Laboratory data

In the laboratory, BaZrO3 (cubic) shows a standard entropy of 125 J/(mol K). According to lab measurements, Na2Ti2O5 (298 K) has a standard entropy of 173.7 J/(mol K). In the laboratory, K2B4O7 (298 K) shows a standard entropy of 208.36 J/(mol K). In the laboratory, CF1.125 ((CF)n-type graphite fluoride, 298 K) shows a standard entropy of 23.64 J/(mol K).